Values from experiment

## Lu2O3 (Ia-3, bixbyite)
Lab-measured results
thermal conductivity: 12.6 W/(m K)